GaAs (specially made junction, usual barriers do not exceed 0.85 eV, with Au) | lab-measured | Schottky barrier for electrons 1.33 eV
SiC (4H, n-type, Si-face, with Ni) | lab-measured | Schottky barrier for electrons 1.69 eV
Si ((100) face, n-type, with MoSi2) | lab-measured | Schottky barrier for electrons 0.66 eV
InP ((110) face, n-type, etched surface, with Au) | lab-measured | Schottky barrier for electrons 0.4 eV
SiC (F-43m, 3C, n-type, as-deposited contact, with Pd) | lab-measured | Schottky barrier for electrons 0.95 eV
GaAs (effective barrier, no AlAs interlayer, with CoAl) | lab-measured | Schottky barrier for electrons 0.76 eV
SiC (P63mc, film, (0001) face, 4H, n-type, as deposited, with Ti) | lab-measured | Schottky barrier for electrons 1.15 eV
GaN (Au/Pt/Ti multilayer contact, as-deposited, n-type) | lab-measured | Schottky barrier for electrons 0.84 eV
SiC (P63mc, film, 4H, C face, n-type epilayer, with Ti) | lab-measured | Schottky barrier for electrons 1.25 eV
GaAs (film, 1e+16 carriers per cm³, MOCVD-grown GaAs, metal deposited in UHV, with Ir) | lab-measured | Schottky barrier for electrons 0.9 eV
GaN (with Re) | lab-measured | Schottky barrier for electrons 0.82 eV
Si (lightly doped n-type, with Hf) | lab-measured | Schottky barrier for electrons 0.49 eV
Si ((111) face, 2 Å V on (7x7) surface, annealed at 200 C, unmixed interface, with V) | lab-measured | Schottky barrier for electrons 0.7 eV
GaAs (n-type, highest reported value, with Pd, 300 K) | lab-measured | Schottky barrier for electrons 0.93 eV
ZnO ((000-1) face, hydrothermally grown, n-type, with Pd, 298 K) | lab-measured | Schottky barrier for electrons 0.83 eV
Si ((100) face, n-type Si, with TaSi2) | lab-measured | Schottky barrier for electrons 0.58 eV
Ga2O3 (C2/m, β, unintentionally doped, e-beam evaporated contact, ideality factor 2.68, with W) | lab-measured | Schottky barrier for electrons 1.05 eV
Si ((111) face, n-type Si, polycrystalline metal, with MnSi1.7) | lab-measured | Schottky barrier for electrons 0.72 eV
ZnS (vacuum-cleaved surface, with Mg, 298 K) | lab-measured | Schottky barrier for electrons 0.82 eV
SrBi2Ta2O9 (film, Pt/SBT/Pt capacitor, from leakage current, with Pt) | lab-measured | Schottky barrier for electrons 0.8 eV
Si (n-type Si, about 0.5 ohm cm, with Au) | lab-measured | Schottky barrier for electrons 0.73 eV
Si (n-type, highest reported value, with Ir, 300 K) | lab-measured | Schottky barrier for electrons 0.77 eV
GaAs (after 350-450 C anneal, reacted interface, with Au) | lab-measured | Schottky barrier for electrons 0.5 eV
GaAs ((100) face, n-type, clean surface, with Pd) | lab-measured | Schottky barrier for electrons 0.91 eV